Reported measurements

Measurements on Fe3C (298 K) yield a formation enthalpy of 25.1 kJ/mol.

By experiment, one obtains for ScCl3 (R-3, FeCl3 type, 298 K) a formation enthalpy of -943.1 kJ/mol.

Measurements on Na2SO4 (298 K) yield a formation enthalpy of -1383 kJ/mol.

Measurements on Hg2Br2 (298 K) yield a formation enthalpy of -210 kJ/mol.

By experiment, one obtains for CoS2 (cubic, 298 K) a formation enthalpy of -152.1 kJ/mol.

Measurements on Na4V2O7 (hexagonal, 298 K) yield a formation enthalpy of -2917 kJ/mol.

Measurements on Na2SiO3(H2O)9 (298 K) yield a formation enthalpy of -4194 kJ/mol.

Measurements on VP (relative to red phosphorus, 298 K) yield a formation enthalpy of -255.2 kJ/mol.

By experiment, one obtains for GeS (orthorhombic, 298 K) a formation enthalpy of -76.1 kJ/mol.

By experiment, one obtains for NbSi2 (298 K) a formation enthalpy of -138.1 kJ/mol.

Measurements on NiS (298 K) yield a formation enthalpy of -94.14 kJ/mol.

Measurements on NiS (precipitated, 298 K) yield a formation enthalpy of -74.4 kJ/mol.

Measurements on NaCa2Mg4Al3Si6O22F2 (fluorpargasite, 298 K) yield a formation enthalpy of -12800 kJ/mol.

By experiment, one obtains for MgF2 (298 K) a formation enthalpy of -1120 kJ/mol.

Measurements on PbSiO3 (α, 298 K) yield a formation enthalpy of -1147.1 kJ/mol.

By experiment, one obtains for RbUO3 (298.15 K) a formation enthalpy of -1520.9 kJ/mol.

By experiment, one obtains for MoO3 (Pnma, molybdite, 298.15 K) a formation enthalpy of -745.2 kJ/mol.

Measurements on C (diamond, 298 K) yield a formation enthalpy of 1.896 kJ/mol.

Measurements on LiBH4 (298 K) yield a formation enthalpy of -184.7 kJ/mol.

Measurements on LiF (Fm-3m, rock salt) yield a formation enthalpy of -616 kJ/mol.

Measurements on Na2CO3 (298 K) yield a formation enthalpy of -1129 kJ/mol.

By experiment, one obtains for C (Fd-3m, diamond, relative to graphite, 298 K) a formation enthalpy of 1.895 kJ/mol.

Measurements on Al2.83Si3.17N5.17O2.83 yield a formation enthalpy of -2768.3 kJ/mol.

By experiment, one obtains for Li2SiF6 (298.15 K) a formation enthalpy of -2880 kJ/mol.